Experiment gives NiCl2 (sublimes at 1 atm below this temperature) a melting point of 1303 K.
Experiment gives BiTe (incongruent, peritectic) a melting point of 836 K.
Experiments find that Mg12Ce has a melting point of 884 K.
Experiment gives Te (rhombohedral) a melting point of 725 K.
Experiment gives Co2Zr a melting point of 1813 K.
Experiments find that Ag (freezing point, IPTS-68 scale) has a melting point of 1235.1 K.
Experiment gives MoF6 (bcc, under its own vapour pressure) a melting point of 290.76 K.
Experiment gives CdS a melting point of 1748 K.
Experiment gives Nd2Te3 a melting point of 1650 K.
Experiments find that Ga has a melting point of 301 K.
Experiment gives AlSb a melting point of 1327 K.
Experiments find that Ti (commercially pure) has a melting point of 1922 K.
Experiment gives Ar (solid) a melting point of 83.5 K.
Experiments find that BaNaP3O9 has a melting point of 939 K.
Experiments find that AlCl3 (sublimes at 456 K at ambient pressure) has a melting point of 466 K.
Experiments find that ZnSiP2 has a melting point of 1640 K.
Experiments find that Sr (γ) has a melting point of 1043 K.
Experiment gives MgO a melting point of 3053 K.
Experiment gives Xe (fcc) a melting point of 161.36 K.
Experiment gives La a melting point of 1200 K.
Experiments find that CdIn2Te4 (defect chalcopyrite) has a melting point of 1060 K.
Experiment gives Ne (fcc) a melting point of 24.7 K.
Experiments find that NaAlSiO4 (metastable congruent melting) has a melting point of 1750 K.
Experiment gives NaFeO2 (tetragonal) a melting point of 1623 K.
Experiments find that AlSb (cubic, approximate) has a melting point of 1335 K.
Experiment gives HgIn2Te4 (defect chalcopyrite structure uncertain) a melting point of 980 K.
Experiment gives UB2 (hexagonal) a melting point of 2644 K.
Experiment gives Sn (I) a melting point of 505.05 K.
Experiments find that Eu has a melting point of 1091 K.
Experiments find that Na2SO4(H2O)10 (mirabilite, incongruent, peritectic at 0.1 MPa) has a melting point of 305.5 K.
Experiment gives Cl2O7 (solid) a melting point of 182.15 K.
Experiment gives CaO a melting point of 3172 K.